Experimental results

| formula | unit cell, experimental |
|---|---|
| CaSO4(H2O)0.5 (hemihydrate, monoclinic) | a = 6.93 Å, b = 12.062 Å, c = 12.66 Å |
| MoC (P-6m2, γ, WC type, probably stabilised by oxygen or other impurities) | a = 2.898 Å, c = 2.809 Å |
| CdSm2Se4 (I-43d, Th3P4 type) | a = 8.87 Å |
| Ta2O5 (film, orthorhombic) | a = 6.225 Å, b = 39.852 Å, c = 3.861 Å |
| MgPd (P4/mmm, CuAu I type (L1_0)) | c = 3.42 Å |
| Nd2Hf2O7 (Fd-3m, pyrochlore) | a = 10.648 Å |
| Co(NH3)6(BF4)3 (cubic) | a = 11.21 Å |
| Mo2C (β, hexagonal) | a = 3.012 Å |
| Na2SmF3CO3 | a = 6.633 Å, b = 10.809 Å, c = 14.115 Å |
| Gd6Mn23 (Fm-3m, Th6Mn23 type) | a = 12.592 Å |
| NbBa2PrCu2O7.95 (TaBa2LaCu2O8 type, 298 K) | a = 3.95 Å, c = 11.947 Å |
| CaFe2As2 (I4/mmm, tetragonal, 175 K) | a = 3.912 Å, c = 11.667 Å |
| Pu (β, 423 K) | a = 9.227 Å, b = 10.449 Å, c = 7.824 Å |
| WOCl2Br2 | a = 8.78 Å, c = 3.94 Å |
| Fe10S11 (pyrrhotite-11C, hexagonal) | a = 6.897 Å, c = 63.222 Å |
| LiSr4(BN2)3 (cubic) | a = 7.456 Å |
| VO2 (P42/mnm, C4 (rutile) type) | a = 4.55 Å |
| HoAl3 (R-3m, HoAl3 type, hR20) | a = 6.052 Å, c = 35.93 Å |
| SnBr4 (monoclinic, P21/a setting) | a = 10.66 Å, b = 7.1 Å, c = 10.59 Å |
| ErVO4 (I41/amd, powder) | a = 7.101 Å, c = 6.274 Å |
| Ce3InN (cubic) | a = 5.047 Å |
| CaMg2 (P63/mmc, MgZn2 type (C14)) | a = 6.22 Å, c = 10.1 Å |
| PbBi2S4 (galenobismutite, orthorhombic) | c = 4.1 Å |
| Al2O3 (δ) | a = 7.96 Å, c = 11.7 Å |
| Hg0.7Cd0.2Zn0.1S (saukovite, cubic) | a = 5.799 Å |
| CoCrFeNi (fcc) | a = 3.575 Å |
| Na2Tl4P6O18(H2O)2 | a = 13.215 Å, b = 11.583 Å, c = 6.874 Å |
| Ca4Al6Si6O24CO3 (meionite (scapolite group)) | a = 12.174 Å |
| Th7Se12 (P63/m, Th7Se12 type) | a = 11.569 Å, c = 4.23 Å |
| CoNi2S4 (Fd-3m, siegenite, spinel type) | a = 9.43 Å |
| Tl2NiF4 (powder, tetragonal) | a = 4.051 Å, c = 14.22 Å |
| YSBr (powder, FeOCl type) | a = 5.35 Å, b = 4.06 Å, c = 8.09 Å |